Laboratory data

compound & method & superconducting temperature [K] \\
\hline
V1.9Nb0.1Zr (C15 at room temperature, structurally transformed on cooling) & experiment & 8.96 \\
LaPt4Ge12 (Im-3, filled skutterudite) & experiment & 8.3 \\
Nb & experiment & 9.21 \\
Mo0.298Re0.288Ru0.361Pd0.010Pt0.043 (P63/mmc, hcp) & experiment & 8.17 \\
MoC (Fm-3m, film, B1, highest value among sputtered films, about 45-60 at.% C) & experiment & 13 \\
Hg0.026Tl0.974 & experiment & 2.3 \\
Ta (Im-3m, bcc) & experiment & 4.48 \\
UBe13 & experiment & 0.854 \\
YBa2Cu3O7 (zero-resistance value) & experiment & 90 \\
PuRhIn5 & experiment & 1.7 \\
Zr (P63/mmc, α, A3) & experiment & 0.61 \\
Al5Nb14V5Zr31Ti45 (Im-3m, polycrystal, bcc, arc-melted, nominal composition) & experiment & 4.96 \\